Experiment gives Pb0.865Sn0.135Te (Fm-3m, NaCl structure, L-point valley, band-edge mass, transverse) a hole mass of 0.017 m_e.
Experiments find that GaSb (300 K) has a hole mass of 0.39 m_e.
Experiment gives Mg2Ge (Fm-3m, CaF2 type, two degenerate upper valence bands, single value) a hole mass of 0.31 m_e.
Experiment gives Bi (cyclotron mass of semimetal, magnetic field along C1 or C2, liquid helium temperature, in the basal plane) a hole mass of 0.203 m_e.
Experiments find that PbSe (Fm-3m, rock-salt, longitudinal) has a hole mass of 0.0655 m_e.
Experiment gives GaSb (heavy holes) a hole mass of 0.31 m_e.
Experiments find that PbTe (Fm-3m, halite, density-of-states) has a hole mass of 0.14 m_e.
Experiments find that CuInS2 (I-42d, roquesite) has a hole mass of 1.3 m_e.
Experiment gives GaAs (F-43m, zincblende, along [111], light holes) a hole mass of 0.08 m_e.
Experiments find that CdSe (A valence band, in the basal plane, 298 K) has a hole mass of 0.45 m_e.
Experiments find that PbSe (single-valley band curvature mass, transverse, 298 K) has a hole mass of 0.047 m_e.
Experiments find that ZnSnSb2 (third valence band (p3), 300 K) has a hole mass of 0.25 m_e.
Experiments find that CuInSe2 (I-42d, chalcopyrite, 300 K) has a hole mass of 0.71 m_e.
Experiment gives InAs (F-43m, zincblende, 300 K) a hole mass of 0.5 m_e.
Experiment gives In0.53Ga0.47As (F-43m, zincblende) a hole mass of 0.45 m_e.
Experiments find that GaAs (light holes) has a hole mass of 0.085 m_e.
Experiment gives PtSb2 (Pa-3, pyrite, density-of-states mass, single ellipsoid, assuming acoustic-phonon scattering, 77 K) a hole mass of 0.41 m_e.
Experiments find that CdSe (density-of-states) has a hole mass of 0.6 m_e.
Experiment gives PbSe (Fm-3m, NaCl-type, density-of-states) a hole mass of 0.043 m_e.
Experiments find that Ge (diamond, light holes) has a hole mass of 0.044 m_e.
Experiment gives SiC (α, hexagonal) a hole mass of 1 m_e.
Experiment gives GaAs (F-43m, zincblende, band edge, heavy holes) a hole mass of 0.5 m_e.
Experiments find that GaAs (mean over directions, light holes) has a hole mass of 0.07 m_e.
Experiments find that Si (spherical band approximation, light holes) has a hole mass of 0.167 m_e.